- InSb (F-43m, (111) face, zincblende, to metallic high-pressure form, on loading under non-hydrostatic uniaxial stress normal to the face (vertical stress component)): transition pressure (measured) 18.5 kbar
- NiSO4 (III, to NiSO4 IV, read from phase diagram, 1023 K): transition pressure (measured) 47 kbar
- Cs (Im-3m, bcc, to fcc (Cs II), 298 K): transition pressure (measured) 23 kbar
- Sb2O3 (senarmontite, to valentinite, 298 K): transition pressure (measured) 10 kbar
- Gd (P63/mmc, hcp, to Sm-type, sluggish, approximate): transition pressure (measured) 25 kbar
- RbI (Fm-3m, NaCl structure, to CsCl structure (Pm3m)): transition pressure (measured) 3.3 kbar
- SmS (semiconducting, to isostructural metallic phase): transition pressure (measured) 6.5 kbar
- Cs (Fm-3m, fcc, to second cubic close-packed phase, s-d electronic transition): transition pressure (measured) 40 kbar
- Ge (amorphous, to crystalline state, 298 K): transition pressure (measured) 60 kbar
- GaAs (F-43m, powder, zincblende, to orthorhombic structure, on loading, 301 K): transition pressure (measured) 170 kbar
- RbNiF3 (6H, to perovskite, 973 K): transition pressure (measured) 20 kbar
- NaCl (Fm-3m, B1, to B2 structure, under shock compression, along [111], 1125 K): transition pressure (measured) 231 kbar
- GaAs (polycrystal, onset under shock compression): transition pressure (measured) 203 kbar
- Ce (α, to α' phase, stated as existing above this pressure, 298 K): transition pressure (measured) 50 kbar
- Ce (Fm-3m, γ-fcc, to α-fcc, approximate, 298 K): transition pressure (measured) 7 kbar
- Mg3Al2Si3O12 (pyrope, to ilmenite-type): transition pressure (measured) 245 kbar